Experimental results

Mo0.658W0.342 (308 K) by measurement -> unit cell a = 3.152 Å
Ag2S (high-argentite (I), cubic, 873 K) by measurement -> unit cell a = 6.269 Å
CsBSi5O12 (powder, CAS zeolite type, orthorhombic, slightly Cs-deficient, approximately Cs0.9B0.9Si5.1O12) by measurement -> unit cell a = 16.231 Å, b = 13.366 Å, c = 4.873 Å
La2CuO4 by measurement -> unit cell c = 13.2 Å
Bi2Pt (Pa-3, pyrite type) by measurement -> unit cell a = 6.68 Å
Mg2Yb (P63/mmc, MgZn2 type) by measurement -> unit cell a = 6.223 Å, c = 10.085 Å
CeHg3 (P63/mmc, Ni3Sn type) by measurement -> unit cell a = 6.755 Å, c = 4.957 Å
Cr3Se4 (powder, monoclinic, NiAs-derived) by measurement -> unit cell a = 6.32 Å, b = 3.62 Å, c = 11.77 Å
TaN0.41 (hexagonal close-packed Ta2N) by measurement -> unit cell a = 3.048 Å, c = 4.915 Å
Mg3Si4O10(OH)2 (talc) by measurement -> unit cell a = 5.25 Å, b = 9.1 Å, c = 18.81 Å
Cu2MnSn (cubic) by measurement -> unit cell a = 6.178 Å
Cr (Im-3m, bcc (α), iodide-process sample, not very pure, 255 K) by measurement -> unit cell a = 2.878 Å